Laboratory data

In the laboratory, Bi (293 K) shows a density of 9.73 g/cm³.
In the laboratory, Gd3Sc2Ga3O12 (Cr-doped) shows a density of 6.495 g/cm³.